Values from experiment

According to lab measurements, TmMn2 (P63/mmc, C14, for Mn, 1.4 K) has a hyperfine field of 12 kOe.
According to lab measurements, Fe3O4 (magnetite, octahedral B site, in mixture with iron niobates, for Fe, 298 K) has a hyperfine field of 468 kOe.
In the laboratory, EuZn2 (extrapolated to 0 K, for Eu, 0 K) shows a hyperfine field of 238 kOe.
According to lab measurements, NiFe0.5V1.5O4 (polycrystal, spinel, tetrahedral A site, average field, preliminary, for Ni) has a hyperfine field of 639 kOe.
In the laboratory, EuRu4P12 (Im-3, powder, filled skutterudite, Eu2+ site, earlier reported value, for Eu) shows a hyperfine field of 415 kOe.
In the laboratory, EuSn3 (for Eu, 4.2 K) shows a hyperfine field of 280 kOe.
According to lab measurements, Fe2O3 (for Fe) has a hyperfine field of 540 kOe.
According to lab measurements, PtMnSb (for Sb, 77 K) has a hyperfine field of 225 kOe.
In the laboratory, Na3Fe5O9 (Fe(3) octahedral site, extrapolated to 0 K, for Fe, 0 K) shows a hyperfine field of 539 kOe.
According to lab measurements, Fe2O3 (maghemite (γ), site with 0.41 mm/s isomer shift, for Fe, 298 K) has a hyperfine field of 499 kOe.
In the laboratory, Eu3Fe5O12 (garnet, single effective field, two Eu sites not distinguished, for Eu) shows a hyperfine field of 632 kOe.
According to lab measurements, Cd0.4Fe2.6O4 (Fd-3m, polycrystal, spinel, A (tetrahedral) site, for Fe, 298 K) has a hyperfine field of 478 kOe.
According to lab measurements, Fe (bulk value, for Fe, 4.2 K) has a hyperfine field of 340 kOe.
According to lab measurements, Cr1.4Fe0.6O3 (R-3c, corundum, for Fe, 181 K) has a hyperfine field of 380 kOe.
In the laboratory, FeOOH (γ (lepidocrocite), approximate field of maximum absorption, field distribution, for Fe, 4 K) shows a hyperfine field of 460 kOe.
According to lab measurements, BiFeO3 (powder, for Fe, 298 K) has a hyperfine field of 492 kOe.
According to lab measurements, FeOOH (α, natural sample, for Fe, 90 K) has a hyperfine field of 500 kOe.
In the laboratory, Mn0.43Fe2.57O4 (for Fe) shows a hyperfine field of 472 kOe.
According to lab measurements, Fe0.49Co0.51 (for Co) has a hyperfine field of 297 kOe.
In the laboratory, (NH4)2FeF5 (β, extrapolated to 0 K, for Fe, 0 K) shows a hyperfine field of 440 kOe.
In the laboratory, Er (for Er, 44 K) shows a hyperfine field of 5400 kOe.
According to lab measurements, Fe (for Fe, 77 K) has a hyperfine field of 337 kOe.
According to lab measurements, Ba2FeMoO6 (polycrystal, cubic double perovskite, Fe neighbouring mis-site defect, annealed 1300 C, for Fe, 10 K) has a hyperfine field of 489 kOe.
In the laboratory, CuCr2Te4 (Fd-3m, spinel, extrapolated to 0 K, for Cu, 0 K) shows a hyperfine field of 40 kOe.
According to lab measurements, Zn0.256Mn0.679Fe2.066O4 (Fd-3m, ceramic, spinel, octahedral B site, sextet B1; minor oxide additives, for Fe, 298 K) has a hyperfine field of 396 kOe.
In the laboratory, Ca2MnO4 (119Sn4+ dopant nucleus, approximate saturation value, for Sn) shows a hyperfine field of 38 kOe.
According to lab measurements, EuZn13 (extrapolated to 0 K, for Eu, 0 K) has a hyperfine field of 283 kOe.